Laboratory data

When Be (polycrystal, for Ag, 929 to 1170 K) is measured, the diffusion prefactor D0 is 6.2 cm²/s.

When Si (for Fe) is measured, the diffusion prefactor D0 is 0.0062 cm²/s.

Researchers measured Ge (intrinsic, for Ge, 822 to 1164 K) and found that its diffusion prefactor D0 is 24.8 cm²/s.

Researchers measured Mo (Im-3m, bcc, for N) and found that its diffusion prefactor D0 is 0.023 cm²/s.

When AlSb (for Al) is measured, the diffusion prefactor D0 is 0.73 cm²/s.

Researchers measured Fe (polycrystal, for Fe, 1223 to 1473 K) and found that its diffusion prefactor D0 is 0.72 cm²/s.

When Fe0.9847Cr0.0153 (polycrystal, for Fe, 1223 to 1473 K) is measured, the diffusion prefactor D0 is 0.73 cm²/s.

Researchers measured InAs (for Te, 873 to 1173 K) and found that its diffusion prefactor D0 is 3.34e-05 cm²/s.

Researchers measured Al2O3 (R-3c, corundum, for O, along c) and found that its diffusion prefactor D0 is 15.1 cm²/s.

When Ti (polycrystal, β, low-activation-energy term of two-exponential fit, for Mo, 1173 to 1923 K) is measured, the diffusion prefactor D0 is 0.0007 cm²/s.

When GaAs (for Zn) is measured, the diffusion prefactor D0 is 3e-07 cm²/s.

When Mg (P63/mmc, hcp, for Mg, in the basal plane, 773 to 903 K) is measured, the diffusion prefactor D0 is 1.75 cm²/s.

When Fe0.887Ni0.113 (for Fe, 1273 to 1473 K) is measured, the diffusion prefactor D0 is 1.21 cm²/s.

When AgI (α, for Ag) is measured, the diffusion prefactor D0 is 0.00016 cm²/s.

Researchers measured Fe0.2Ni0.8 (γ, 0-0.1 wt% C, for C, 1123 to 1373 K) and found that its diffusion prefactor D0 is 0.68 cm²/s.

Researchers measured Ag0.956In0.044 (for Ag, 773 to 1173 K) and found that its diffusion prefactor D0 is 0.36 cm²/s.

Researchers measured Fe0.865Al0.135 (polycrystal, for Fe) and found that its diffusion prefactor D0 is 0.4 cm²/s.

When Mg (for Sn, 748 to 903 K) is measured, the diffusion prefactor D0 is 4.3 cm²/s.

Researchers measured Ag (Fm-3m, fcc, for Ag) and found that its diffusion prefactor D0 is 1.06 cm²/s.

When Pd (dilute hydrogen limit, for H) is measured, the diffusion prefactor D0 is 0.0053 cm²/s.

Researchers measured Fe0.85Mn0.15 (γ, chemical interdiffusion coefficient, for Mn, 1283 to 1523 K) and found that its diffusion prefactor D0 is 3.37 cm²/s.

When Ti (polycrystal, beta, for Ag, 1213 to 1843 K) is measured, the diffusion prefactor D0 is 0.003 cm²/s.

When Ag2Te (α, for Ag, 428 to 678 K) is measured, the diffusion prefactor D0 is 3.8e-05 cm²/s.

When Re (for N, 1473 to 2273 K) is measured, the diffusion prefactor D0 is 0.14 cm²/s.

Researchers measured Zr (polycrystal, for V, 1166 to 1480 K) and found that its diffusion prefactor D0 is 8.9e-05 cm²/s.

When Cu (chemical diffusion, at 0 at% Si, for Si, 973 to 1073 K) is measured, the diffusion prefactor D0 is 0.037 cm²/s.

When Cu0.533Zn0.467 (polycrystal, β, ordered, curved Arrhenius plot, value near 300 C, for Cu, 573 K) is measured, the diffusion prefactor D0 is 0.8 cm²/s.

When Ni45.8Fe5Al49.2 (Pm-3m, B2, for Ni) is measured, the diffusion prefactor D0 is 0.118 cm²/s.

When NaCl (for Na, 773 to 1023 K) is measured, the diffusion prefactor D0 is 33.16 cm²/s.

When Fe (Im-3m, polycrystal, α, for Au, 1073 to 1173 K) is measured, the diffusion prefactor D0 is 31 cm²/s.

When CaO (for Ca, 1273 to 1673 K) is measured, the diffusion prefactor D0 is 8.75e-08 cm²/s.

Researchers measured Ti (Im-3m, β, for Nb, 1673 to 1923 K) and found that its diffusion prefactor D0 is 0.78 cm²/s.